Values from experiment

compound & method & isomer shift [mm/s] \\
\hline
FeCl2(H2O)4 (relative to iron foil, high-spin Fe(II), for Fe) & experiment & 1.36 \\